Measured properties

Task: give the experimental result for Eu2GeS4 (α, monoclinic, 298 K).
Answer: unit cell a = 6.639 Å

Task: give the experimental result for GaN (bulk value).
Answer: unit cell a = 3.188 Å